Experimental results

Cs2O2 by measurement -> unit cell a = 4.32 Å, b = 7.52 Å, c = 6.43 Å
Ba2Cs(PO3)5 by measurement -> unit cell a = 8.44 Å, b = 7.51 Å, c = 13.98 Å
Nb3Sn (Pm-3n, polycrystal, beta-W type) by measurement -> unit cell a = 5.29 Å
MnTe (P63/mmc, NiAs type) by measurement -> unit cell a = 4.13 Å, c = 6.73 Å